Experimental results

Zn (polycrystal, 298 K) | measured | shear modulus 39.4 GPa
Pt60Ni15P25 (amorphous, 298 K) | measured | shear modulus 33.8 GPa